Measurements on GaP (donor, ionisation energy, rounded value, for S) yield a defect level below the conduction band of 0.1 eV.